[measured] CdTe (from measured band energies plus literature band gaps, with TiO2, CdTe's edge is higher): size of the conduction band offset = 0.7 eV
[measured] CdS (with ZnO): size of the conduction band offset = 0.4 eV
[measured] SiO2 (amorphous, film, (100) face, conventional thermal oxide on Si(100), with Si): size of the conduction band offset = 3.2 eV